Experiments find that Pd80Si20 (amorphous, 298 K) has a Young's modulus of 88 GPa.

Experiments find that Ta2O5 (film, solid (dense) thin film) has a Young's modulus of 117 GPa.

Experiment gives Al2O3 (ceramic, 99% Al2O3 ceramic) a Young's modulus of 390 GPa.

Experiments find that W (polycrystal, wire) has a Young's modulus of 414 GPa.

Experiment gives CaHPO4(H2O)2 (powder, isotropic compact, extrapolated from high pressure to full density) a Young's modulus of 63 GPa.

Experiment gives W (Im-3m, bcc) a Young's modulus of 420 GPa.

Experiment gives Zn (polycrystal, hexagonal) a Young's modulus of 103 GPa.

Experiment gives Al (along [111]) a Young's modulus of 75 GPa.

Experiment gives Zn (P63/mmc, hcp) a Young's modulus of 108 GPa.

Experiments find that Be (wire, 298 K) has a Young's modulus of 290 GPa.

Experiments find that Si (film, polycrystalline silicon) has a Young's modulus of 160 GPa.

Experiments find that Al2O3 (ceramic, 99.5% purity) has a Young's modulus of 372 GPa.